{"formula": "Ga0.47In0.53As (film, lattice matched to InP, delta-doped, during MBE growth, concentration-dependent diffusion, for Be, 673 to 803 K)", "source": "experimental", "activation energy of diffusion [eV]": 1.1}
{"formula": "Ta (for O, 373 to 1673 K)", "source": "experimental", "activation energy of diffusion [eV]": 1.1838}
{"formula": "Ge (for He)", "source": "experimental", "activation energy of diffusion [eV]": 0.7}
{"formula": "SiC (α, for C, 2123 to 2473 K)", "source": "experimental", "activation energy of diffusion [eV]": 7.4}
{"formula": "NaCl (rock-salt, from ion mobility in electric field, above 640 C, for Ni)", "source": "experimental", "activation energy of diffusion [eV]": 1.1015}
{"formula": "Ni (for H, 285 to 627 K)", "source": "experimental", "activation energy of diffusion [eV]": 0.41}
{"formula": "Si (near 1100 C, for Al)", "source": "experimental", "activation energy of diffusion [eV]": 3.2}
{"formula": "Ge (self-diffusion, intrinsic, for Ge, 1039 to 1201 K)", "source": "experimental", "activation energy of diffusion [eV]": 2.97}
{"formula": "Ge (acceptor dopant, for Ga)", "source": "experimental", "activation energy of diffusion [eV]": 3.14}
{"formula": "CdTe (condition labelled I, undefined, for Cd, 923 to 1173 K)", "source": "experimental", "activation energy of diffusion [eV]": 2.67}
{"formula": "Au (for Au, 953 to 1333 K)", "source": "experimental", "activation energy of diffusion [eV]": 1.9644}
{"formula": "Si (diffusion component for charged As, for As)", "source": "experimental", "activation energy of diffusion [eV]": 4.05}
{"formula": "GaAs (2e+18 carriers per cm³, n-type, for Sn)", "source": "experimental", "activation energy of diffusion [eV]": 1.9}
{"formula": "KI (for I, 723 to 973 K)", "source": "experimental", "activation energy of diffusion [eV]": 1.12}
{"formula": "AgCl (vacancy pair component, for Cl, 580 to 706 K)", "source": "experimental", "activation energy of diffusion [eV]": 1.66}
{"formula": "Al (mono-vacancy contribution only, di-vacancy part separated, for Al)", "source": "experimental", "activation energy of diffusion [eV]": 1.27}